Reported measurements

composition & method & piezoelectric coefficient e33 [C/m²] \\
\hline
ZnO (hexagonal) & experiment & 1.7 \\